Experimental results

## Sn (Fd-3m, gray, diamond, 298 K)
Measured results
standard entropy: 45 J/(mol K)

## NaAlSi3O8 (analbite, 298 K)
Measured results
standard entropy: 226 J/(mol K)

## Mg(OH)2 (298 K)
Measured results
standard entropy: 63 J/(mol K)

## WCl6 (298 K)
Measured results
standard entropy: 238 J/(mol K)